Q: What core-level binding energy has been measured for V2O5 (powder, shcherbinaite, 2p3/2, V5+ component, for V)?
A: 517.5 eV.

Q: What core-level binding energy has been measured for Y (4s1/2, for Y)?
A: 46 eV.

Task: give the experimental result for K3Cr(CN)6 (3p, for Cr).
Answer: core-level binding energy 44 eV

Q: What core-level binding energy has been measured for ZnO (O 1s, lattice O, tentative assignment, in CaO-ZnO mixed powder, for O)?
A: 530.2 eV.

Q: What core-level binding energy has been measured for LiSO2F (film, 1s, component of mixed surface layer on Li, LiPF6 electrolyte, for F)?
A: 688.2 eV.

Q: What core-level binding energy has been measured for Tc (3s, for Tc)?
A: 544 eV.

Task: give the experimental result for Ba (N3, for Ba).
Answer: core-level binding energy 180 eV

Q: What core-level binding energy has been measured for LuF3 (4d5/2, for Lu)?
A: 203.7 eV.

Q: What core-level binding energy has been measured for Si (2p, for Si)?
A: 99.5 eV.

Task: give the experimental result for GaAs (3d, for Ga).
Answer: core-level binding energy 19.1 eV

Q: What core-level binding energy has been measured for WO3 (film, 4f7/2, W6+, approximate, for W)?
A: 35 eV.

Task: give the experimental result for AlF3 (powder, η, Al 2p, main species, referenced to Au 4f7/2 at 84 eV, for Al).
Answer: core-level binding energy 78.3 eV

Task: give the experimental result for ReO2 (4f7/2, for Re).
Answer: core-level binding energy 42.5 eV

Task: give the experimental result for Fe2O3 (O 1s, average of database entries, for O).
Answer: core-level binding energy 529.9 eV

Task: give the experimental result for BN (powder, hexagonal, 1s, N-B component, approximate, for N).
Answer: core-level binding energy 398.4 eV

Q: What core-level binding energy has been measured for BN (hexagonal, 1s, laser-ablation product containing flakes, for N)?
A: 397.8 eV.

Q: What core-level binding energy has been measured for V2GeC (3d, for Ge)?
A: 28.6 eV.

Task: give the experimental result for Al (1s, for Al).
Answer: core-level binding energy 1559 eV

Q: What core-level binding energy has been measured for Yb (4d, for Yb)?
A: 183 eV.

Q: What core-level binding energy has been measured for Ru (M2 edge (3p1/2), for Ru)?
A: 483.5 eV.

Task: give the experimental result for CdTeO3 (powder, 1s, for O, 300 K).
Answer: core-level binding energy 530.2 eV

Task: give the experimental result for S (1s, for S).
Answer: core-level binding energy 2472 eV

Task: give the experimental result for ZnO (1s, for O).
Answer: core-level binding energy 530.7 eV

Q: What core-level binding energy has been measured for C3N4 (powder, graphitic, N 1s, sp2 C-N-C nitrogen, for N)?
A: 398.7 eV.

Task: give the experimental result for WS2 (film, 4f7/2, after 120 s Ar etch, for W).
Answer: core-level binding energy 31.5 eV

Q: What core-level binding energy has been measured for Li2CO3 (film, 1s, component of mixed surface layer on Li, LiPF6 electrolyte, for O)?
A: 533 eV.

Task: give the experimental result for Sn3O4 (powder, triclinic, 3d5/2, Sn2+ component, C 1s at 284.8 eV, for Sn).
Answer: core-level binding energy 486.24 eV

Task: give the experimental result for BiOBr (powder, Bi 4f7/2, Bi3+ component, microplates, for Bi).
Answer: core-level binding energy 160.1 eV

Q: What core-level binding energy has been measured for NaAlSi3O8 (P-1, albite, 2p, natural mineral, for Si)?
A: 103 eV.

Task: give the experimental result for NiO (2p3/2, higher-energy of two listed peaks, for Ni).
Answer: core-level binding energy 855.7 eV

Q: What core-level binding energy has been measured for Pb (4d5/2, for Pb)?
A: 412.2 eV.

Task: give the experimental result for CrF3 (2p3/2, for Cr).
Answer: core-level binding energy 580.3 eV